Measured properties

formula & method & spontaneous polarisation [μC/cm²] \\
\hline
LiTaO3 (trigonal (3m), along c, 298 K) & experiment & 50 \\
BaMgF4 & experiment & 7.7 \\
AlN (P63mc, wurtzite, magnitude, from stacking fault potential, uncertainty 0.032, along c) & experiment & 5.5 \\
K4Fe(CN)6(H2O)3 (monoclinic, along [10-1], 233 K) & experiment & 1.4 \\
KNbO3 (tetragonal, along c, 543 K) & experiment & 37 \\
LiTaO3 (R3c, LiNbO3 type, maximum spontaneous polarisation) & experiment & 50 \\
Ba9MgNb14O45 (tungsten bronze type) & experiment & 4 \\
Ba0.4Sr0.6Nb2O6 (tungsten bronze, approximate) & experiment & 28 \\
KH2AsO4 (below Curie temperature of 96 K) & experiment & 5 \\
CuO & experiment & 0.016 \\
Cd2Nb2O7 (at 10 kHz, along [111], 88 K) & experiment & 6 \\
PbTiO3 (tetragonal perovskite, 298 K) & experiment & 75 \\